Reported measurements

Task: give the experimental result for BaTiO3 (ceramic, perovskite, poled ceramic, sample I, derived from measured d and compliances, 298 K).
Answer: piezoelectric coefficient e33 19 C/m²

Task: give the experimental result for LiGaO2 (mm2).
Answer: piezoelectric coefficient e33 0.88 C/m²